Experimental results

| formula | Néel temperature [K], measured |
|---|---|
| GdCo2Si2 | 43 |
| TbRu2Si2 | 58 |
| Tb0.66Y0.34Sb | 8.85 |
| MnSiF6(H2O)6 | 0.17 |
| GdMo6Se8 (Chevrel phase) | 0.8 |
| PrMnO3 (Pnma, orthorhombic perovskite) | 100 |
| MnS (Fm-3m, α, halite) | 150 |
| Rb2CuCl2Br2 | 17.2 |